By experiment, one obtains for CdS (300 K) a refractive index of 2.3.
By experiment, one obtains for CaCO3 (R-3c, at 589 nm, calcite, mean of principal indices) a refractive index of 1.601.
Measurements on MgF2 (film, indicative value, depends on deposition) yield a refractive index of 1.38.
Measurements on InP (F-43m, sphalerite) yield a refractive index of 3.1.
Measurements on H6K3Al5(PO4)8(H2O)13 (at 589 nm, middle principal value) yield a refractive index of 1.51.
Measurements on Fe3(PO4)2(OH)3(H2O)5 (at 589 nm, ferristrunzite, greatest principal value) yield a refractive index of 1.757.
Measurements on Ti (film, at 650 nm) yield a refractive index of 3.03.
Measurements on Y4GeO8 yield a refractive index of 1.887.
By experiment, one obtains for Y3Fe5O12 (at 1150 nm, garnet) a refractive index of 2.22.
By experiment, one obtains for Be4Si2O7(OH)2 (at 589 nm, bertrandite, least principal value) a refractive index of 1.584.
Measurements on MgAl2O4 (Fd-3m, at 589 nm, spinel, natural gemstone, typical value) yield a refractive index of 1.718.
By experiment, one obtains for CaBa(CO3)2 (at 589 nm, barytocalcite, natural, minor Sr, middle principal value) a refractive index of 1.682.
Measurements on Mg6Fe2(OH)16CO3(H2O)4 (at 589 nm, sjogrenite, single listed index) yield a refractive index of 1.573.
By experiment, one obtains for KH2AsO4 (at 656 nm, in the basal plane) a refractive index of 1.5632.
Measurements on GaSb (optical region) yield a refractive index of 3.8.
Measurements on InSb (at 372 nm) yield a refractive index of 3.525.
Measurements on SiO (at 400 nm) yield a refractive index of 2.2.
By experiment, one obtains for LiAlSi2O6 (at 589 nm, α-spodumene, native mineral, least principal value) a refractive index of 1.65.
By experiment, one obtains for Cu3(CO3)2(OH)2 (at 589 nm, middle principal value) a refractive index of 1.754.
Measurements on PbFe6(SO4)4(OH)12 (at 589 nm, plumbojarosite) yield a refractive index of 1.875.
Measurements on Te (at 775 nm, along c) yield a refractive index of 6.75.
By experiment, one obtains for NH4H2AsO4 (at 1000 nm, tetragonal, in the basal plane) a refractive index of 1.5583.
Measurements on Ca3Fe2(SiO4)3 (Ia-3d, at 589 nm, andradite garnet, natural gem) yield a refractive index of 1.89.
Measurements on Na2HAsO4(H2O)7 (at 671 nm, Li light, middle principal value) yield a refractive index of 1.4623.